Laboratory data

## CaSO4 (Cmcm, at 687 nm, anhydrite, Fraunhofer B line, least principal value, 291 K)
Experimental results
refractive index: 1.6

## K0.45Ba0.55Al1.55Si2.45O8 (at 589 nm, hyalophane, natural mineral, Cn55, least principal value)
Experimental results
refractive index: 1.6

## SiO2 (at 508 nm, α-quartz, along c)
Experimental results
refractive index: 1.6

## NiSiF6(H2O)6 (at 589 nm, greatest principal value)
Experimental results
refractive index: 1.4